Measured properties

GdB66 (optical absorption, 300 K) | experimental | optical gap 0.73 eV
EuS (Fm-3m, NaCl structure, absorption edge, optical absorption, 300 K) | experimental | optical gap 1.64 eV
TiO2 (I41/amd, film, anatase, sol-gel, calcined 450 C for 3 h, diffuse reflectance) | experimental | optical gap 3.41 eV
BiIO4 (powder, indirect, hydrothermal 72 h, 52 nm crystallites, diffuse reflectance Tauc plot) | experimental | optical gap 3.17 eV
SnS (film, orthorhombic, close-spaced sublimation, source temperature 600 C) | experimental | optical gap 1.23 eV
Sr0.75Ba0.25Nb2O6 | experimental | optical gap 3.2 eV
SiN0.9 (amorphous, film, LPCVD at 830 C, as-deposited, Si-rich, ellipsometry) | experimental | optical gap 3.5 eV
Cu2ZnSnSe4 (film, solar cell absorber, linear extrapolation, quantum efficiency edge) | experimental | optical gap 0.98 eV
Fe2O3 (corundum, indirect, photoelectrolysis quantum efficiency) | experimental | optical gap 1.85 eV
ZnO (film, degenerately Al-doped (2 wt% Al2O3 target), sputtered at 2.19 W/cm2, -112 V bias, Tauc plot from transmittance) | experimental | optical gap 3.71 eV
C (amorphous, film, sp2-rich a-C, unhydrogenated, 350 W RF power, optical absorption) | experimental | optical gap 0.97 eV
ZnO (P63mc, film, wurtzite, direct, undoped, sputtered at 500 C, optical absorption) | experimental | optical gap 3.27 eV
TiO2 (e-ray, along c) | experimental | optical gap 3.04 eV
In2O3 (film, direct allowed, 50 nm thick, annealed at 200 C, Tauc plot) | experimental | optical gap 3.66 eV
TiO2 (film, sol-gel film on glass annealed at 500 C, mixed anatase and brookite, UV-visible-NIR spectroscopy) | experimental | optical gap 3.3 eV
Rb2CdP2Se6 (monoclinic, single-crystal transmission) | experimental | optical gap 2.66 eV
SiC (amorphous, film, Tauc gap, sputtered, annealed at 600 C, metallic impurities present, optical absorption, 298 K) | experimental | optical gap 2.1 eV
C0.65H0.35 (amorphous, film, a-C:H, ion beam sputtered in 88% H2, optical absorption) | experimental | optical gap 1.2 eV
B0.013C0.40H0.587 (amorphous, film, anode-mounted plasma-deposited a-B:C:H, optical absorption) | experimental | optical gap 2.5 eV
SiC (R3m, 15R, excitonic gap, 0 K) | experimental | optical gap 2.99 eV
Cu2ZnSiSe4 (unpolarized light, optical absorption, 300 K) | experimental | optical gap 2.33 eV
Zn0.95Co0.05O (film, direct, nominal 5% Co doping, UV-Vis Tauc plot) | experimental | optical gap 3.12 eV
Li1.5V2O5 (film, nanocrystalline, substrate at 50 C, Li-intercalated) | experimental | optical gap 3.1 eV
As2Se3 (crystalline phase, absorption edge, optical absorption) | experimental | optical gap 1.8 eV